Values from experiment

By experiment, one obtains for Cu (calorimetric) a Debye temperature of 345 K.
By experiment, one obtains for CsCl (approximate high-temperature limit, calorimetric) a Debye temperature of 180 K.